For Ce7Ni3, the bandgap is zero.

With a bandgap of around 2.34 eV, Ce2SiS5 is a semiconductor.

CeFeGe3 is a metal, with no bandgap.

For Ce4Si3S12, the bandgap is 2.38 eV.